Experimental results

Task: give the experimental result for La3S4 (I-43d, Th3P4 type).
Answer: unit cell a = 8.748 Å

Task: give the experimental result for Ni2PSn (Ni2PSn type, annealed at 700 °C, in Ni-P-Sn multiphase sample).
Answer: unit cell c = 5.088 Å

Q: What unit cell has been measured for Cu3.3Fe0.7Bi5S10 (kupčíkite)?
A: a = 17.51 Å, b = 3.91 Å, c = 12.87 Å.

Task: give the experimental result for CrTe (hexagonal pyrrhotite structure).
Answer: unit cell a = 3.989 Å, c = 6.224 Å

Task: give the experimental result for CdTe (F-43m, zincblende, 300 K).
Answer: unit cell a = 6.47 Å

Task: give the experimental result for NdS (Fm-3m, NaCl type).
Answer: unit cell a = 5.681 Å

Q: What unit cell has been measured for Mo17Cr21Fe62 (I-43m, χ (A12))?
A: a = 8.92 Å.

Task: give the experimental result for Ca9.77Sr0.23(PO4)6Cl2 (P63/m, apatite).
Answer: unit cell a = 9.643 Å, c = 6.766 Å